MnUO4 (Imma, Mn-O(1), longer Mn-O, for Mn-O, 298 K) by measurement -> bond length 2.23 Å